Measured properties

Task: give the experimental result for AgInSe2 (5e+17 carriers per cm³, n-type, annealed under S or Se deficiency).
Answer: electron mobility 600 cm²/(V s)

Task: give the experimental result for Fe2TiO5 (Cmcm, 1e+15 carriers per cm³, pseudobrookite, n-type).
Answer: electron mobility 6.3 cm²/(V s)

Q: What electron mobility has been measured for SnO2 (film, 4.4e+20 carriers per cm³, nominally F-doped, spray deposited at 500-570 C)?
A: 37 cm²/(V s).

Q: What electron mobility has been measured for InAs (film, average of epitaxial layers 75-100 um thick on undoped (100) InAs, Hall, 300 K)?
A: 30000 cm²/(V s).

Task: give the experimental result for SnO2 (film, 4.4e+20 carriers per cm³, F-doped (FTO), as-deposited).
Answer: electron mobility 14 cm²/(V s)

Task: give the experimental result for Cd3P2 (1.1e+17 carriers per cm³, Hall, 1.6 to 4.2 K).
Answer: electron mobility 32000 cm²/(V s)

Q: What electron mobility has been measured for InSb (F-43m, zincblende, donor density about 1e15 cm-3, 77 K)?
A: 400000 cm²/(V s).

Q: What electron mobility has been measured for Au (bulk metal, Hall, 298 K)?
A: 30 cm²/(V s).

Q: What electron mobility has been measured for Ti0.94Nb0.06O2 (film, sputtered on glass, annealed in hydrogen at 600 C, n-type)?
A: 3.9 cm²/(V s).

Task: give the experimental result for GaP0.7As0.3 (film, epitaxial on (100) GaAs, undoped, n = 5e15-1e16 cm-3, 300 K).
Answer: electron mobility 500 cm²/(V s)

Q: What electron mobility has been measured for GaAs (film, 1e+14 carriers per cm³, n-type epitaxial film, MOVPE on GaAs, Hall, 77 K)?
A: 161000 cm²/(V s).

Q: What electron mobility has been measured for GaN (P63mc, film, 1e+18 carriers per cm³, wurtzite, n-type, Si-doped, Ga-polar MOCVD layer on sapphire)?
A: 410 cm²/(V s).